Measured properties

Si (donor, substitutional, implanted, annealed 500 C, for P) by measurement -> defect level below the conduction band 0.05 eV